Bi2Te3 by measurement -> Debye temperature 164 K
RbI (Fm-3m, NaCl structure, low-temperature limit, elastic, 0 K) by measurement -> Debye temperature 108 K
BiOCl (P4/nmm, matlockite (PbFCl type)) by measurement -> Debye temperature 205 K
Pu (C2/m, powder, β, diffraction) by measurement -> Debye temperature 104 K